Researchers measured Ca2Al2O5(H2O)5 (R-3c, AFm) and found that its unit cell is a = 5.73 Å, c = 52.2 Å.
When CoGa0.5Al1.5O4 (Fd-3m, spinel, quenched from 1073 K) is measured, the unit cell is a = 8.144 Å.
Researchers measured RhBi2 (arsenopyrite, 298 K) and found that its unit cell is c = 7.01 Å.
Researchers measured Cu3Ti3O (cubic) and found that its unit cell is a = 11.265 Å.
Researchers measured S (rosickyite (γ-sulfur)) and found that its unit cell is a = 8.52 Å, b = 13.05 Å, c = 8.23 Å.
When AuSn4 (D1c) is measured, the unit cell is b = 6.47 Å.
When Al4B2O9 (monoclinic, boralsilite-related, monoclinic setting with unique axis c, gamma 90.9 deg; composition x approximately 2 in Al6-xBxO9) is measured, the unit cell is a = 15.05 Å, b = 14.81 Å, c = 5.54 Å.
When MnAl2(PO4)2(OH)2(H2O)8 (mangangordonite) is measured, the unit cell is a = 5.257 Å, b = 10.363 Å, c = 7.04 Å.
When Pb5Bi4S11 (bursaite) is measured, the unit cell is a = 13.399 Å, b = 20.505 Å, c = 4.117 Å.
Researchers measured EuSO4 (barite type) and found that its unit cell is a = 8.32 Å, b = 5.34 Å, c = 6.82 Å.
Researchers measured FeSb2 (powder, marcasite, 298 K) and found that its unit cell is a = 5.833 Å, b = 6.54 Å, c = 3.2 Å.
When Fe2N (ζ (orthorhombic)) is measured, the unit cell is a = 2.764 Å, b = 4.829 Å, c = 4.425 Å.
Researchers measured Si (polycrystal, cubic, phase in warm-pressed Si-Pb(-Bi) compact) and found that its unit cell is a = 5.43 Å.
When Mn79.5Fe15.6Cu4.9 (Fm-3m, fcc, parent phase coexisting with fct martensite, 298 K) is measured, the unit cell is a = 3.712 Å.
When K3Hg11 (α-La3Al11 type) is measured, the unit cell is a = 5.122 Å, b = 10.063 Å, c = 14.782 Å.
When Cu1.4Mo6Se8 (rhombohedral Chevrel phase) is measured, the unit cell is a = 9.865 Å, c = 10.8 Å.
Researchers measured NaNiO2 (monoclinic low-temperature form) and found that its unit cell is a = 5.33 Å, b = 2.86 Å, c = 5.59 Å.
Researchers measured NiSeO4 (powder, NiSO4 type, 408 K) and found that its unit cell is a = 5.402 Å, b = 8.095 Å, c = 6.389 Å.
When Ca(Cr0.5Nb0.5)O3 (perovskite, monoclinic) is measured, the unit cell is a = 3.85 Å, b = 3.85 Å, c = 3.85 Å.
When ZrGeO4 (I41/a) is measured, the unit cell is a = 4.866 Å, c = 10.55 Å.
Researchers measured YAsO4 (I41/amd, H0_3 type) and found that its unit cell is c = 6.28 Å.
Researchers measured Fe (Fm-3m, γ, A1 (fcc), high-temperature phase, 912-1394 C) and found that its unit cell is a = 3.654 Å.
Researchers measured Cu1.3Mo6S8 (rhombohedral Chevrel phase) and found that its unit cell is a = 9.479 Å, c = 10.34 Å.
Researchers measured OsS2 (Pa-3, pyrite) and found that its unit cell is a = 5.61 Å.
When BiAlO3 (tetragonal perovskite type) is measured, the unit cell is a = 7.61 Å, c = 7.94 Å.
Researchers measured Bi3Fe5O12 (Ia-3d, film, garnet, epitaxial (111) film on garnet substrate) and found that its unit cell is a = 12.624 Å.
Researchers measured Ir2P (Fm-3m, powder, C1) and found that its unit cell is a = 5.543 Å.
Researchers measured AgZn (P-3, ζ-AgZn type) and found that its unit cell is a = 7.64 Å, c = 2.82 Å.
Researchers measured SiC (α, hexagonal, 300 K) and found that its unit cell is a = 3.08 Å, c = 15.11 Å.
When Fe (Fm-3m, fcc, 1698 K) is measured, the unit cell is a = 3.68 Å.
When Cu0.5Fe0.5Rh2S4 (spinel) is measured, the unit cell is a = 9.85 Å.
When Bi3Se2Te (P-3m1, telluronevskite) is measured, the unit cell is a = 4.264 Å, c = 23.25 Å.